Laboratory data

Gd2(SO4)3(H2O)8 (for Gd, 298 K) by measurement -> effective paramagnetic moment 7.81 μB